{"formula": "PbO (298 K)", "source": "measured", "standard entropy [J/(mol K)]": 69}
{"formula": "Li2BeF4 (298 K)", "source": "measured", "standard entropy [J/(mol K)]": 130.6}
{"formula": "MnS (alabandite, 298.15 K)", "source": "measured", "standard entropy [J/(mol K)]": 80.3}
{"formula": "HgS (298 K)", "source": "measured", "standard entropy [J/(mol K)]": 83}
{"formula": "PbO (red, 298 K)", "source": "measured", "standard entropy [J/(mol K)]": 66.5}
{"formula": "MgWO4 (298.15 K)", "source": "measured", "standard entropy [J/(mol K)]": 101.19}
{"formula": "AlN (hexagonal, 298 K)", "source": "measured", "standard entropy [J/(mol K)]": 20.2}
{"formula": "SeO2 (298 K)", "source": "measured", "standard entropy [J/(mol K)]": 67}
{"formula": "AuSn (hexagonal, 298 K)", "source": "measured", "standard entropy [J/(mol K)]": 98.1}
{"formula": "PdO2(H2O)2 (amorphous)", "source": "measured", "standard entropy [J/(mol K)]": 113}
{"formula": "IrS2 (298.15 K)", "source": "measured", "standard entropy [J/(mol K)]": 69}
{"formula": "SnTe (298 K)", "source": "measured", "standard entropy [J/(mol K)]": 98.7}
{"formula": "NiO (298 K)", "source": "measured", "standard entropy [J/(mol K)]": 38.07}
{"formula": "CaCl2 (hydrophilite, 298.15 K)", "source": "measured", "standard entropy [J/(mol K)]": 104.6}
{"formula": "SiO2 (coesite, 298 K)", "source": "measured", "standard entropy [J/(mol K)]": 40.5}
{"formula": "BeSO4(H2O)4 (298 K)", "source": "measured", "standard entropy [J/(mol K)]": 236.4}
{"formula": "ScCl3 (298 K)", "source": "measured", "standard entropy [J/(mol K)]": 121.3}
{"formula": "MoC (298 K)", "source": "measured", "standard entropy [J/(mol K)]": 34.309}
{"formula": "FeCl3(H2O)6 (monoclinic)", "source": "measured", "standard entropy [J/(mol K)]": 352}
{"formula": "PbSiO3 (298 K)", "source": "measured", "standard entropy [J/(mol K)]": 109.6}
{"formula": "TiAl (298 K)", "source": "measured", "standard entropy [J/(mol K)]": 52.3}
{"formula": "Zr (298 K)", "source": "measured", "standard entropy [J/(mol K)]": 39.18}
{"formula": "Ca2SiO4 (γ, 298.15 K)", "source": "measured", "standard entropy [J/(mol K)]": 120.5}
{"formula": "NbO2 (α, 298 K)", "source": "measured", "standard entropy [J/(mol K)]": 55.67}